Laboratory data

In the laboratory, Mo3Al8 (monoclinic, phase stable above 1403 K) shows a density of 5 g/cm³.
In the laboratory, Mg2B6O11(H2O)15 (kurnakovite, granular aggregate) shows a density of 1.9 g/cm³.
According to lab measurements, CdHo4S7 (C2/m, monoclinic) has a density of 6.3 g/cm³.
According to lab measurements, SiC (α, moissanite) has a density of 3.2 g/cm³.
According to lab measurements, Cr2O3 (pigment) has a density of 5.1 g/cm³.
According to lab measurements, Co(IO3)2 has a density of 5 g/cm³.
According to lab measurements, Na6Mg(SO4)4 (P21/c, vanthoffite, 298 K) has a density of 2.7 g/cm³.
According to lab measurements, Yb5In2Sb6 (theoretical density from unit cell) has a density of 7.9 g/cm³.
In the laboratory, PbIn(AsO4)(AsO3OH) shows a density of 5.9 g/cm³.
According to lab measurements, TiO2 (P42/mnm, rutile, white pigment) has a density of 4.3 g/cm³.
According to lab measurements, Dy2O3 has a density of 8.2 g/cm³.
In the laboratory, Na2GeO3 (orthorhombic) shows a density of 3.3 g/cm³.